Experimental results

Y3Al5O12 by measurement -> Poisson's ratio 0.252
Si3N4 (ceramic, from polysilazane precursor, extremely dense) by measurement -> Poisson's ratio 0.27
Cr3C2 by measurement -> Poisson's ratio 0.28
TiC (Fm-3m, rock salt) by measurement -> Poisson's ratio 0.182
Al2O3 (ceramic, hot-pressed, density 3.92 g/cm3, about 99% dense) by measurement -> Poisson's ratio 0.243
Al23O27N5 (ceramic, γ-AlON, cubic spinel structure) by measurement -> Poisson's ratio 0.24
Ce0.9Fe3.5Co0.5Sb12 (polycrystal) by measurement -> Poisson's ratio 0.23
Ir (polycrystal, 298 K) by measurement -> Poisson's ratio 0.25
Cu (polycrystal, derived from measured wave speeds) by measurement -> Poisson's ratio 0.3506
Si (Fd-3m, diamond, 300 K) by measurement -> Poisson's ratio 0.27
Fe3Al2(SiO4)3 (almandine) by measurement -> Poisson's ratio 0.27
Ti2AlC0.5N0.5 by measurement -> Poisson's ratio 0.18
Al (polycrystal, fcc) by measurement -> Poisson's ratio 0.346
In (cast) by measurement -> Poisson's ratio 0.45
NaCl (isotropic aggregate average, 300 K) by measurement -> Poisson's ratio 0.256
Ti (high purity) by measurement -> Poisson's ratio 0.34
SiC (298 K) by measurement -> Poisson's ratio 0.19
Re (P63/mmc, hcp, approximate, 298 K) by measurement -> Poisson's ratio 0.275
Ti (P63/mmc, α (hcp)) by measurement -> Poisson's ratio 0.345
TiB2 (ceramic, hot pressed, typical value) by measurement -> Poisson's ratio 0.11
B4C (ceramic, hot pressed, minor secondary phases) by measurement -> Poisson's ratio 0.17
CaCO3 (R-3c, polycrystal, calcite, quasi-isotropic average) by measurement -> Poisson's ratio 0.32
Fe0.9943Mo0.0057 (minor C, Si, Mn, 0.27% Ni impurities, 298 K) by measurement -> Poisson's ratio 0.34
Ba8Ni3.3Si42.7 (clathrate, 298 K) by measurement -> Poisson's ratio 0.22